| compound | elastic constant C12 [GPa], measured |
|---|---|
| Ni2MnGa | 143 |
| GaN (P63mc, wurtzite, GaN substrate) | 137 |
| Ag (fcc) | 93.5 |
| Si (Fd-3m, diamond structure) | 65.2 |
| Fe (cubic) | 134.7 |
| K (Im-3m, bcc, 298 K) | 3.14 |
| ZnSe (cubic, 293 K) | 48.8 |
| Bi2ZnB2O7 (orthorhombic, 298 K) | 74 |
| MnF2 (P42/mnm, rutile) | 78 |
| SiC (cubic, 298 K) | 151 |
| Cu (298 K) | 114.9 |
| NaCl (Fm-3m, halite, 290 K) | 12.58 |